As measured, GaAs (at 365 nm) is found to have an extinction coefficient of 2.1. As measured, InP (at 590.4 nm, 300 K) is found to have an extinction coefficient of 0.41. Al (at 590 nm) was studied experimentally, and its extinction coefficient equals 7.2. As measured, Cu (film, at 650 nm) is found to have an extinction coefficient of 3.6. As measured, Cu (at 550 nm) is found to have an extinction coefficient of 2.5. GaP (at 90990 nm) was studied experimentally, and its extinction coefficient equals 0.0038. Si (at 700 nm, phase in Al alloys) was studied experimentally, and its extinction coefficient equals 0.01. As measured, ZnSe (film, at 10600 nm) is found to have an extinction coefficient of 0.0001. As measured, Ti (at 2000 nm, bulk sample) is found to have an extinction coefficient of 4.8. Re (at 633 nm, in the basal plane) was studied experimentally, and its extinction coefficient equals 2.5. As measured, Au (at 9180 nm) is found to have an extinction coefficient of 52. As measured, InP (at 310 nm, 245 K) is found to have an extinction coefficient of 1.7.